Measured properties

## Ba(UO2)3(SeO3)2(OH)4(H2O)3 (Pmna, guilleminite, measured specific gravity)
Measured results
density: 4.88 g/cm³

## Mg2SiO4 (Pnma, olivine)
Measured results
density: 3.228 g/cm³

## Ta2O5 (film, crystalline sputtered film, 100.5 nm thick, deposited at 670 C)
Measured results
density: 8.27 g/cm³

## Pu (ε, high-temperature phase)
Measured results
density: 16.51 g/cm³

## Mn0.25Ti0.66O (Fd-3m, spinel type, X-ray, vacancies not counted)
Measured results
density: 5.07 g/cm³

## ThS
Measured results
density: 9.56 g/cm³

## K2S2O8 (P-1, triclinic)
Measured results
density: 2.477 g/cm³

## AlFe24O6(PO4)17(OH)12(H2O)75 (cacoxenite, hexagonal)
Measured results
density: 2.26 g/cm³

## Cu2FeSnS4 (stannite, specific gravity, natural mineral, usually contains some Zn)
Measured results
density: 4.4 g/cm³

## CaSiO3 (Pm-3m, cubic perovskite, high-pressure phase, zero-pressure value from Birch-Murnaghan fit)
Measured results
density: 4.258 g/cm³

## Pb4SO4(CO3)2(OH)2 (leadhillite, from specific gravity)
Measured results
density: 6.6 g/cm³

## Fe (1073 K)
Measured results
density: 7.5 g/cm³

## CdPr2Se4 (I-43d, Th3P4 type)
Measured results
density: 6.67 g/cm³

## AgFe2S3 (Cmcm, sternbergite, X-ray density from cell)
Measured results
density: 4.29 g/cm³

## PbWO4 (I41/a, scheelite)
Measured results
density: 8.28 g/cm³

## Pb(BO2)2
Measured results
density: 5.598 g/cm³

## Pr2O3
Measured results
density: 6.88 g/cm³

## GaSb (298 K)
Measured results
density: 5.62 g/cm³

## Ar (Fm-3m, fcc, 0 K)
Measured results
density: 1.771 g/cm³

## Ni (printed as specific gravity)
Measured results
density: 8.9 g/cm³

## NH4NO3 (solid, printed as specific gravity, 293 K)
Measured results
density: 1.7 g/cm³

## Sm2Mo7O24(H2O)8
Measured results
density: 3.553 g/cm³

## Fe3(AsO4)2(OH)3(H2O)5 (pharmacosiderite, 298 K)
Measured results
density: 2.797 g/cm³

## CuAl4(SO4)(OH)12(H2O)3 (P21, chalcoalumite, calculated from unit cell)
Measured results
density: 2.25 g/cm³